In the laboratory, UO2Cl2 (298 K) shows a formation enthalpy of -301.9 kcal/mol.
In the laboratory, KI3 (298 K) shows a formation enthalpy of -76.6 kcal/mol.
In the laboratory, CsH (298 K) shows a formation enthalpy of -11.92 kcal/mol.
According to lab measurements, NpCl3 (298 K) has a formation enthalpy of -216 kcal/mol.
According to lab measurements, Na2Si2O5 has a formation enthalpy of -589.8 kcal/mol.
According to lab measurements, UO2 has a formation enthalpy of -257 kcal/mol.
According to lab measurements, KF (298 K) has a formation enthalpy of -135 kcal/mol.
According to lab measurements, BP (cubic, 298 K) has a formation enthalpy of -27.6 kcal/mol.
According to lab measurements, Na3PO4 has a formation enthalpy of -451.4 kcal/mol.
In the laboratory, CrN (298 K) shows a formation enthalpy of -28.2 kcal/mol.
In the laboratory, MgMoO4 (298 K) shows a formation enthalpy of -329.9 kcal/mol.
According to lab measurements, Na2Al2Si4O12 (298 K) has a formation enthalpy of -1442.4 kcal/mol.